## Th (β, bcc, 1723 K)
Experimental results
unit cell: a = 4.11 Å

## Pb2As2O5 (paulmooreite)
Experimental results
unit cell: a = 13.584 Å, b = 5.65 Å, c = 8.551 Å

## Co (Fm-3m, fcc, phase stable above 417 C)
Experimental results
unit cell: a = 3.55 Å

## Fe2(FeO)2(BO3)2 (warwickite type)
Experimental results
unit cell: a = 9.243 Å, b = 9.468 Å, c = 3.158 Å

## Cu3.38Fe0.62S4 (nukundamite, hexagonal axes)
Experimental results
unit cell: a = 3.782 Å, c = 11.187 Å

## Co2MnSn (Fm-3m, L2_1 Heusler, bulk)
Experimental results
unit cell: a = 6 Å

## Ba(Na0.5Os0.5)O3 (Fm-3m, (NH4)3FeF6 type)
Experimental results
unit cell: a = 8.281 Å

## Y2.9Ce0.1Fe5O12 (Ia-3d, powder, garnet, 298 K)
Experimental results
unit cell: a = 12.399 Å

## Cd3P2 (tetragonal)
Experimental results
unit cell: a = 8.764 Å

## CuCe3SnS7 (hexagonal)
Experimental results
unit cell: a = 10.17 Å

## Be2B (Fm-3m, anti-fluorite, 298 K)
Experimental results
unit cell: a = 4.663 Å

## LuB4 (P4/mbm, ThB4 type)
Experimental results
unit cell: a = 6.997 Å

## Li2SiO3
Experimental results
unit cell: a = 5.398 Å, b = 9.397 Å, c = 4.662 Å

## Ca6Al2(SO4)3(OH)12(H2O)26 (P31c, ettringite)
Experimental results
unit cell: a = 11.23 Å, c = 21.44 Å

## Co(OH)2 (α, hexagonal)
Experimental results
unit cell: a = 3.1 Å, c = 8 Å

## ErNi2B2C (I4/mmm, 298 K)
Experimental results
unit cell: a = 3.509 Å

## Rb2Ti(VO2)3(PO4)3 (P6cc)
Experimental results
unit cell: a = 13.604 Å, c = 9.386 Å

## CaPd2As2
Experimental results
unit cell: a = 4.299 Å, c = 10.102 Å

## Zr0.920Y0.080O1.960 (film, tetragonal t', coating annealed 1 h at 1300 C, 7.4 wt% yttria)
Experimental results
unit cell: a = 3.614 Å, c = 5.166 Å

## Pd5As2 (trigonal polytype, c = 10.34 A)
Experimental results
unit cell: c = 10.34 Å

## Li2S (Fm-3m, anti-fluorite, 298 K)
Experimental results
unit cell: a = 5.72 Å

## Pt5Cd21 (γ-brass)
Experimental results
unit cell: a = 9.88 Å

## GdFe10.8Ti1.2 (I4/mmm, ThMn12 type)
Experimental results
unit cell: a = 8.523 Å, c = 4.783 Å

## Ag1.5Pb22As33.5S72 (argentobaumhauerite, monoclinic)
Experimental results
unit cell: a = 44.75 Å, b = 8.48 Å, c = 7.89 Å

## N2O5 (P63/mmc, 293 K)
Experimental results
unit cell: a = 5.45 Å, c = 6.66 Å

## SnS (Fm-3m, film, rock-salt, in mixed-phase film with orthorhombic SnS, overall Sn/S 1.31)
Experimental results
unit cell: a = 5.801 Å

## CsSc(SO4)2 (P321, powder, trigonal, anhydrous alum type)
Experimental results
unit cell: c = 8.705 Å

## RbFeS2 (powder, 298 K)
Experimental results
unit cell: a = 7.234 Å, b = 11.739 Å, c = 5.441 Å

## Ca(N3)2(H2O)4
Experimental results
unit cell: a = 11.15 Å, b = 6.27 Å, c = 10.18 Å

## Cd4SiSe6 (α, monoclinic)
Experimental results
unit cell: b = 7.352 Å

## Ba(Fe0.5Re0.5)O3 (perovskite, (NH4)3FeF6 type)
Experimental results
unit cell: a = 8.05 Å

## Ba2SiS4 (orthorhombic)
Experimental results
unit cell: c = 11.93 Å